Experimental results

## SmSI (R-3m, rhombohedral, for Sm-S)
Lab-measured results
bond length: 2.73 Å

## Nb3Cl5O2 (Pnnm, Nb2-Cl5, for Nb-Cl, 295 K)
Lab-measured results
bond length: 2.453 Å

## Sc3CoC4 (for Co-C)
Lab-measured results
bond length: 2.0886 Å

## Nd2Si2O7 (P212121, orthorhombic P212121, shortest bond, Si(1) site, for Si-O)
Lab-measured results
bond length: 1.59 Å

## Ag (for Ag-Ag)
Lab-measured results
bond length: 2.87 Å

## FePb4Sb6S14 (jamesonite, shortest bond at Sb(I) site, for Sb-S)
Lab-measured results
bond length: 2.41 Å

## Te(S2O7)2 (Cc, equatorial, for Te-O)
Lab-measured results
bond length: 1.96 Å

## Cd3(PO4)2 (P21/c, β', approximate mean, six-coordinated Cd, for Cd-O)
Lab-measured results
bond length: 2.34 Å

## NaYGeO4 (Pna21, γ-Ca2SiO4 type, shortest of several, for Y-O)
Lab-measured results
bond length: 2.24 Å

## KCrO3Cl (P21/c, for K-Cl)
Lab-measured results
bond length: 3.29 Å

## Tl2Ba2CuO6 (Cmce, powder, orthorhombic Tl-2201, for Tl-O, 298 K)
Lab-measured results
bond length: 1.994 Å

## Cu3PS2.36Se1.64 (Cu2 to mixed chalcogen site 3, shorter bond, for Cu-(S,Se))
Lab-measured results
bond length: 2.345 Å

## Mg2SiO4 (Pnma, forsterite, Si-O(3) bond, for Si-O, 803 K)
Lab-measured results
bond length: 1.634 Å

## InSe (for In-In)
Lab-measured results
bond length: 2.82 Å

## HfNa5As3 (P21/c, Na5SiP3 type, terminal As, for Hf-As)
Lab-measured results
bond length: 2.566 Å

## Li6BeZrF12 (F_A site of dodecahedron, for Zr-F)
Lab-measured results
bond length: 2.16 Å

## Zr0.84Y0.16O1.92 (cubic, for Zr-O)
Lab-measured results
bond length: 2.14 Å

## K2Mo8O16 (Mo(2)-Mo(2'), distorted clusters, for Mo-Mo)
Lab-measured results
bond length: 2.527 Å

## AlP (ZnS type, for Al-P)
Lab-measured results
bond length: 2.36 Å

## Zn(HSO4)2(H2SO4)2 (mean S-OH (protonated O) in H2SO4 groups, for S-O)
Lab-measured results
bond length: 1.52 Å

## GdCo5 (for Gd-Co)
Lab-measured results
bond length: 2.87 Å

## ZnO (for Zn-O)
Lab-measured results
bond length: 1.99 Å

## Ni4B3 (monoclinic mC28, shortest, for Ni-Ni)
Lab-measured results
bond length: 2.51 Å

## PdS2 (Pbca, orthorhombic PdS2 type, for Pd-S)
Lab-measured results
bond length: 2.3 Å

## CdGeO3 (garnet-like high-pressure phase, average, eight-coordinated Cd(II) site, for Cd-O)
Lab-measured results
bond length: 2.41 Å

## ErH2 (for Er-H)
Lab-measured results
bond length: 2.22 Å

## CuWO4 (distorted wolframite, four shorter bonds of distorted octahedron, for Cu-O)
Lab-measured results
bond length: 1.98 Å

## CuSO4(H2O)5 (water 2, H1, for O-H)
Lab-measured results
bond length: 0.94 Å

## CrS (NiAs type, for Cr-S)
Lab-measured results
bond length: 2.46 Å

## WF6 (orthorhombic, for W-F)
Lab-measured results
bond length: 1.81 Å

## ErBa2Cu3O6.99 (Pmmm, orthorhombic, Ba-O(2), for Ba-O)
Lab-measured results
bond length: 2.967 Å

## La2Mo2O7 (within edge-sharing Mo2O10 groups, for Mo-Mo)
Lab-measured results
bond length: 2.478 Å